{"formula": "SiC (P63mc, 6H, critical field, depends on doping, 298 K)", "source": "measured", "breakdown field [MV/cm]": 3}
{"formula": "KF (d.c., 298 K)", "source": "measured", "breakdown field [MV/cm]": 1.8}
{"formula": "TiO2", "source": "measured", "breakdown field [MV/cm]": 3}
{"formula": "LiF (at 1060 nm, optical breakdown, 30 ps Nd:YAG laser pulses)", "source": "measured", "breakdown field [MV/cm]": 12.24}
{"formula": "Al2O3 (6.3 mm thick)", "source": "measured", "breakdown field [MV/cm]": 0.18}
{"formula": "Al2O3 (ceramic, 99.5% Al2O3, 3.90 g/cm3)", "source": "measured", "breakdown field [MV/cm]": 0.15}
{"formula": "SiC (P63mc, 1e+17 carriers per cm³, 4H, n-type, donor doping 1e17 cm-3, in the basal plane, 300 K)", "source": "measured", "breakdown field [MV/cm]": 2.5}
{"formula": "SiO2 (amorphous, fused silica, typical approximate electric strength of bulk insulator)", "source": "measured", "breakdown field [MV/cm]": 0.14}
{"formula": "C (Fd-3m, diamond, 298 K)", "source": "measured", "breakdown field [MV/cm]": 5.5}
{"formula": "BN (hexagonal, pyrolytic, porosity below 5%)", "source": "measured", "breakdown field [MV/cm]": 2}
{"formula": "Si (at 10600 nm, laser-induced, optical field)", "source": "measured", "breakdown field [MV/cm]": 0.75}
{"formula": "SiC (P63mc, 1e+17 carriers per cm³, 6H, n-type, Au Schottky diode)", "source": "measured", "breakdown field [MV/cm]": 2.3}